Experiment gives SiO2 (at 250 nm, 298 K) a reflectance of 6 %.
Experiment gives AuAgTe4 (P2/c, at 650 nm, sylvanite, in air, minimum reflectance Rp, least principal value) a reflectance of 44.6 %.
Experiment gives Bi2S3 (at 540 nm, bismuthinite, maximum) a reflectance of 50 %.
Experiment gives Cd (at 650 nm, polished surface, 293 K) a reflectance of 78 %.
Experiment gives CuS (at 589 nm, covellite, along c) a reflectance of 21.7 %.
Experiments find that Ti (at 2000 nm, polished surface) has a reflectance of 61 %.
Experiment gives Au0.687Ag0.313 (at 470 nm, 800 fine) a reflectance of 56 %.
Experiments find that Pt (at 589 nm, native platinum, cubic) has a reflectance of 71.9 %.
Experiments find that Ni3S4 (at 470 nm, polydymite) has a reflectance of 42.9 %.
Experiments find that Ir (at 750 nm) has a reflectance of 78 %.
Experiment gives CaCO3 (at 10000 nm, calcite, polished surface) a reflectance of 12 %.
Experiment gives As (R-3m, at 700 nm, native arsenic, A7 rhombohedral, R1, lower of two polarised values) a reflectance of 47 %.